Reported measurements

## SiO2 (α-quartz, adiabatic, 298 K)
Measured results
bulk modulus: 37.7 GPa

## Ge (cubic)
Measured results
bulk modulus: 76 GPa

## Mg1.8Fe0.2SiO4 (Fd-3m, ringwoodite, adiabatic, hydrous with about 1 wt% H2O, aggregate from single-crystal elastic data, 298 K)
Measured results
bulk modulus: 177 GPa

## CoO (Fm-3m, rock salt, isothermal, Hill average, 295 K)
Measured results
bulk modulus: 174.81 GPa

## CaSO4(H2O)2 (gypsum, adiabatic, aggregate average from single-crystal constants, 298 K)
Measured results
bulk modulus: 42 GPa

## K (from cubic single-crystal elastic constants, 120 K)
Measured results
bulk modulus: 3.6 GPa

## Sb
Measured results
bulk modulus: 38.2 GPa

## CaO (adiabatic, 300 K)
Measured results
bulk modulus: 112 GPa